## LiIO3 (P63)
Measured results
Young's modulus: 55 GPa

## Al (wire)
Measured results
Young's modulus: 69 GPa